| formula | Curie temperature [K], experimental |
|---|---|
| Y3Fe5O12 (Ia-3d, garnet) | 545 |